- HfO2 (film, ALD film about 160 nm thick on glass): nanoindentation hardness (lab-measured) 9.1 GPa
- ZrN (film, sputtered coating, no substrate bias): nanoindentation hardness (lab-measured) 11.32 GPa
- Ti (polycrystal, dynamic hardness, selective laser melted at 300 mm/s, fine-grained with residual stress): nanoindentation hardness (lab-measured) 3.89 GPa
- Si (film, undoped LPCVD polysilicon, 50 nm peak indentation depth): nanoindentation hardness (lab-measured) 12 GPa
- Si ((111) face, 7 nm indentation depth, 100 uN load): nanoindentation hardness (lab-measured) 11.7 GPa
- Cu (polycrystal, spark plasma sintered, nanocrystalline, approximate plateau at large depth): nanoindentation hardness (lab-measured) 1.7 GPa
- SiC (ceramic, Al-free grain cores in liquid-phase sintered ceramic, alpha-seeded): nanoindentation hardness (lab-measured) 39.3 GPa
- Si (298 K): nanoindentation hardness (lab-measured) 13 GPa
- C (amorphous, film, amorphous carbon (a-C), cathodic arc film, pulsed bias, highest value, approximate, over 50% sp3, 298 K): nanoindentation hardness (lab-measured) 45 GPa
- NbN (film): nanoindentation hardness (lab-measured) 28 GPa
- Si (amorphous, film, hydrogenated a-Si:H, Si-implanted 1e13 cm-2): nanoindentation hardness (lab-measured) 11.6 GPa
- ZnS (substrate, indented through Y2O3 film): nanoindentation hardness (lab-measured) 3 GPa
- SiO2 (amorphous, fused silica): nanoindentation hardness (lab-measured) 8.8 GPa
- C (diamond, Vickers microhardness tester also used): nanoindentation hardness (lab-measured) 105 GPa
- NiTi (reaction phase in brazed joint): nanoindentation hardness (lab-measured) 6.7 GPa
- Mo3Si ((110) face, 20 mN load, 298 K): nanoindentation hardness (lab-measured) 22 GPa
- (ZrO2)0.92(Y2O3)0.08 (ceramic, cubic, 95% dense, microwave sintered): nanoindentation hardness (lab-measured) 11.5 GPa
- W (film, 0.25 um thick coating): nanoindentation hardness (lab-measured) 17.9 GPa
- ZrC (ceramic, 98% dense, spark plasma sintered, some residual carbon): nanoindentation hardness (lab-measured) 25.2 GPa
- Al2O3 (ceramic, approximate, contact depth 40-120 nm, load up to 14 mN, in 96 wt.% alumina ceramic): nanoindentation hardness (lab-measured) 30 GPa
- ZrO2 (ceramic, tetragonal, unirradiated, near-surface layer): nanoindentation hardness (lab-measured) 12.2 GPa
- Si ((111) face, about 20 nm indentation depth): nanoindentation hardness (lab-measured) 11 GPa
- Cu (film, electroplated): nanoindentation hardness (lab-measured) 1.19 GPa
- ZrB2 (film, hexagonal, sputtered nanocrystalline coating, 8 nm crystallites): nanoindentation hardness (lab-measured) 37.4 GPa